B2O3 (amorphous) by measurement -> formation enthalpy -299.1 kcal/mol
SmF3(H2O)0.5 (298 K) by measurement -> formation enthalpy -436.2 kcal/mol
K2S4O6 by measurement -> formation enthalpy -397.21 kcal/mol
KBr (Fm-3m, NaCl structure, 298 K) by measurement -> formation enthalpy -93.7 kcal/mol
Sb4O6 (Fd-3m, senarmontite, cubic) by measurement -> formation enthalpy -336.8 kcal/mol
CaCl2(H2O)4 (298 K) by measurement -> formation enthalpy -480.3 kcal/mol
TiS (298 K) by measurement -> formation enthalpy -63.4 kcal/mol
Pb2SiO4 (298 K) by measurement -> formation enthalpy -329.3 kcal/mol